Experimental results

formula, source, density [g/cm³]
"SiO2 (quartz, natural rose quartz, specific gravity)", experimental, 2.65